Experiments find that Cu5As2 (koutekite, from X-ray cell) has a density of 8.437 g/cm³.
Experiment gives ZnO (293 K) a density of 5.6753 g/cm³.
Experiment gives Na0.25La0.75Mg0.25Ti0.75O3 (Pnma, perovskite, theoretical density from crystal structure) a density of 5.57 g/cm³.
Experiment gives Ti50Be40Zr10 (amorphous) a density of 4.1 g/cm³.
Experiments find that MgAl2O4 (Fd-3m, spinel, flux-grown, cobalt-doped blue, from specific gravity, 298 K) has a density of 3.6 g/cm³.
Experiment gives Ar (solid) a density of 1.65 g/cm³.
Experiments find that SiC (alpha, wurtzite, 300 K) has a density of 3.21 g/cm³.
Experiment gives SiC (ceramic, pressureless sintered) a density of 3.2 g/cm³.
Experiments find that CaSO4(H2O)2 (gypsum) has a density of 2.28 g/cm³.
Experiments find that CaSiO3 (P-1, wollastonite-1A) has a density of 2.915 g/cm³.
Experiments find that KAlSi3O8 (orthoclase, natural gem) has a density of 2.56 g/cm³.
Experiments find that ZnCl2 (P42/nmc, β, calculated from lattice parameters) has a density of 3.09 g/cm³.
Experiment gives PuF4 (C2/c, monoclinic, ZrF4 type) a density of 7 g/cm³.
Experiments find that FeO (Fm-3m, NaCl type) has a density of 5.7 g/cm³.
Experiment gives Nd2S3 (α (orthorhombic)) a density of 5.52 g/cm³.
Experiment gives C (graphite, printed as specific gravity) a density of 2.25 g/cm³.
Experiment gives AgNO3 (rhombic) a density of 4.35 g/cm³.
Experiments find that YCl3 (monoclinic) has a density of 2.67 g/cm³.
Experiments find that As (γ, yellow, cubic, 293 K) has a density of 2 g/cm³.
Experiment gives Ce2Pb(SiS4)2 (powder, X-ray density) a density of 4.243 g/cm³.
Experiment gives CdIn2Se4 (I-4, β) a density of 5.54 g/cm³.
Experiments find that Y2O3 (calculated theoretical (pore-free) density) has a density of 5.03 g/cm³.
Experiment gives GaP a density of 4.14 g/cm³.
Experiment gives SiC (F-43m, beta, cubic, CVD material) a density of 3.21 g/cm³.
Experiment gives CrK(SO4)2(H2O)12 (298 K) a density of 1.826 g/cm³.
Experiment gives Na3AlSiTe4 (monoclinic, calculated from lattice parameters) a density of 3.99 g/cm³.
Experiment gives MnCl2 a density of 3.069 g/cm³.
Experiments find that Si (printed as specific gravity) has a density of 2.33 g/cm³.
Experiments find that B (P-4n2, tetragonal, 298 K) has a density of 2.33 g/cm³.
Experiment gives Mg(OH)2 (P-3m1, brucite, calculated from X-ray cell) a density of 2.368 g/cm³.
Experiment gives CaO (Fm-3m, halite structure, calculated from X-ray cell) a density of 3.345 g/cm³.
Experiments find that Y3Al5O12 (Ia-3d, garnet, Ce-doped) has a density of 4.56 g/cm³.